Laboratory data

## BaSO4 (barytes)
Lab-measured results
elastic constant C12: 46 GPa

## Zr (P63/mmc, hcp, 298 K)
Lab-measured results
elastic constant C12: 73 GPa